formula, source, unit cell
K2Mg(SO4)2(H2O)6 (schönite), measured, "a = 9.04 Å, b = 12.24 Å, c = 6.09 Å"
"Ca3Al2(OH)7.6(SiO4)1.1 (Ia-3d, katoite)", measured, a = 12.27 Å